Measured properties

composition	unit cell (lab-measured)
Gd2Co17 (R-3m, Th2Zn17 type)	a = 8.349 Å, c = 12.24 Å
Ce0.897Th0.103 (293 K)	a = 5.144 Å
Hg (I4/mmm, Hg II, tetragonal, 77 K)	a = 3.995 Å, c = 2.825 Å
Cu5Zn8 (I-43m, γ, D8_2)	a = 8.84 Å
Ni50.6Mn28.8Ga20.6 (Fm-3m, polycrystal, L21 austenite, high-temperature austenite)	a = 5.84 Å
NdPO4 (CePO4 type (hexagonal))	a = 6.99 Å, c = 6.35 Å
Tl2Pt3ZrS6 (hexagonal)	a = 12.24 Å, c = 17.78 Å
Li (Fm-3m, fcc, induced by deformation, 78 K)	a = 4.404 Å
Fe2SiO4 (fayalite (olivine))	a = 4.81 Å, c = 6.11 Å
BeS (F-43m, zincblende)	a = 4.87 Å
LaRh (CrB type)	c = 4.245 Å
MgSiO3 (GdFeO3-type perovskite, ambient conditions)	a = 4.778 Å, b = 4.93 Å, c = 6.899 Å